Measured properties

formula & method & refractive index \\
\hline
(NH4)2Cu(SO4)2(H2O)6 (at 589 nm, greatest principal value, 298 K) & experiment & 1.5054 \\
CoF2 (at 589 nm, greatest principal value) & experiment & 1.547 \\
KAlSiO4 (at 589 nm, kaliophylite, least principal value) & experiment & 1.532 \\
LiF (at 1014 nm) & experiment & 1.3868 \\